FeS2 (β, cubic) | experimental | standard entropy 53 J/(mol K)
TiO (honquiite, 298.15 K) | experimental | standard entropy 34.79 J/(mol K)